Experiment gives InSb (band edge, 300 K) an electron mass of 0.014 m_e.
Experiment gives InN (film, conduction band minimum, approximate) an electron mass of 0.05 m_e.
Experiment gives InSb (2e+13 carriers per cm³, 10 K) an electron mass of 0.0139 m_e.
Experiments find that InSb (2.4e+18 carriers per cm³, n-type, degenerate, at the Fermi level, at 28 kOe) has an electron mass of 0.038 m_e.
Experiment gives HgSe an electron mass of 0.045 m_e.
Experiment gives CdS (density-of-states) an electron mass of 0.165 m_e.
Experiments find that ZnS (F-43m, zincblende) has an electron mass of 0.2 m_e.
Experiments find that GaP (cubic, X valley, low temperature, longitudinal) has an electron mass of 2 m_e.
Experiment gives InP an electron mass of 0.0812 m_e.
Experiment gives Al0.83Ga0.17As (Faraday effective mass, n-type) an electron mass of 0.29 m_e.
Experiment gives Cd3As2 (amorphous, film, isotropic, measured at 4.2 and 20 K in high magnetic field) an electron mass of 0.1 m_e.
Experiment gives ZnS (P63mc, wurtzite, in the basal plane) an electron mass of 0.27 m_e.